Measurements on FeO(OH) (at 589 nm, lepidocrocite (γ), single value) yield a refractive index of 2.2.
By experiment, one obtains for Al5.03Ge0.97Pb0.15Nd0.06O9.71 (P21212, at 589.3 nm, mullite, least principal value) a refractive index of 1.7169.
By experiment, one obtains for SiO2 (tridymite, mean of principal indices) a refractive index of 1.48.
By experiment, one obtains for BaCu3(VO4)2(OH)2 (C2/c, at 589 nm, vesignieite, middle principal value) a refractive index of 2.129.
Measurements on Nb0.5Ti0.5 (at 1000 nm, not annealed) yield a refractive index of 2.2.
By experiment, one obtains for ZnS (F-43m, at 1058 nm, zincblende) a refractive index of 2.289.
By experiment, one obtains for BaTiO3 (tetragonal perovskite (4mm), along c) a refractive index of 2.424.
Measurements on CeO2 (Fm-3m, fluorite, infrared) yield a refractive index of 2.2.
By experiment, one obtains for PbSO4 (at 589 nm, anglesite, least principal value) a refractive index of 1.878.
Measurements on SiO2 (at 632.8 nm) yield a refractive index of 1.542.
By experiment, one obtains for Mg6(OH)8Si4O10 (at 589 nm, chrysotile, least principal value) a refractive index of 1.542.
By experiment, one obtains for KAl2OH(PO4)2(H2O)2 (at 589 nm, greatest principal value) a refractive index of 1.604.
By experiment, one obtains for ZnCO3 (at 589 nm, smithsonite, greatest principal value) a refractive index of 1.85.
By experiment, one obtains for PbO (Pbcm, at 671 nm, massicot (orthorhombic), middle principal value) a refractive index of 2.61.
Measurements on Zn2Cu(AsO4)2 (P-1, at 589 nm, stranskiite, least principal value) yield a refractive index of 1.795.
Measurements on CaAl2O4 (at 589 nm, least principal value) yield a refractive index of 1.641.
Measurements on Ca3Al2(SiO4)3 (Ia-3d, at 589 nm, garnet, natural hessonite with Fe and Mn, average) yield a refractive index of 1.74.
By experiment, one obtains for Pb3MgNb2O9 (at 633 nm, cubic perovskite, 298 K) a refractive index of 2.56.
By experiment, one obtains for GeO2 (P42/mnm, at 589 nm, rutile, middle principal value) a refractive index of 1.99.
By experiment, one obtains for PbSb2O6 (at 589 nm, rosiaite, along c) a refractive index of 1.92.
Measurements on ZnCO3 (R-3c, at 589 nm, smithsonite, along c) yield a refractive index of 1.62.
By experiment, one obtains for NH4NO3 (at 589 nm, ammonia-niter, least principal value) a refractive index of 1.413.
By experiment, one obtains for PbCrO4 (P21/c, at 671 nm, crocoite, Li light, greatest principal value) a refractive index of 2.66.
Measurements on BaSnO3 (Pm-3m, at 1000 nm, cubic perovskite, melt-grown) yield a refractive index of 1.94.